Experiments find that LiI (low temperature) has a zone-centre TO phonon of 152 cm⁻¹. Experiments find that InSb (film, thin strained film on GaAs, disorder-activated, 80 K) has a zone-centre TO phonon of 182 cm⁻¹. Experiment gives ZnO (P63mc, powder, wurtzite, E1, combustion powder calcined at 1200 C) a zone-centre TO phonon of 410 cm⁻¹. Experiment gives SrF2 (300 K) a zone-centre TO phonon of 213 cm⁻¹. Experiment gives Pb0.829Sr0.171Se (film, SrSe-like mode) a zone-centre TO phonon of 148 cm⁻¹. Experiments find that GaSb (F-43m, sphalerite, 298 K) has a zone-centre TO phonon of 224 cm⁻¹. Experiment gives CuI a zone-centre TO phonon of 127 cm⁻¹. Experiments find that CsBr (Pm-3m, CsCl structure, 300 K) has a zone-centre TO phonon of 74 cm⁻¹.